Reported measurements

[experimental] NH4H2PO4 (at 632.8 nm, d312): second-harmonic coefficient = 0.55 pm/V